Reported measurements

| formula | hole mass [m_e], measured |
|---|---|
| Si (average density-of-states mass) | 0.56 |
| InSb (heavy hole, along [111], 4 to 77 K) | 0.45 |
| CdTe (light holes) | 0.12 |
| C (diamond, density-of-states, 300 K) | 0.75 |
| Ge (magnetic field parallel to [111], heavy holes, 4 K) | 0.376 |
| Si | 0.54 |
| CdSe (B valence band, in the basal plane, 298 K) | 0.92 |
| PbS (fcc, transverse) | 0.075 |